Measured properties

Experiments find that Sr(IO3)2(H2O)6 (298 K) has a standard entropy of 456 J/(mol K).
Experiments find that KMg3AlSi3O10F2 (298.15 K) has a standard entropy of 336.3 J/(mol K).
Experiments find that Ca(OH)2 (trigonal) has a standard entropy of 83 J/(mol K).
Experiment gives BaH2 (orthorhombic) a standard entropy of 63 J/(mol K).
Experiment gives Sn (Fd-3m, gray, diamond, 298 K) a standard entropy of 44.8 J/(mol K).
Experiments find that Cr (bcc, 298 K) has a standard entropy of 23.8 J/(mol K).
Experiment gives Zn (298 K) a standard entropy of 41.65 J/(mol K).
Experiments find that Mg3(PO4)2 (farringtonite, 298 K) has a standard entropy of 189.2 J/(mol K).
Experiment gives RbF (Fm-3m, rock-salt, 298 K) a standard entropy of 75.3 J/(mol K).
Experiments find that ZrCl4 (298 K) has a standard entropy of 186.3 J/(mol K).
Experiment gives NaF (298 K) a standard entropy of 50.2 J/(mol K).
Experiment gives In(OH)3 (298 K) a standard entropy of 105 J/(mol K).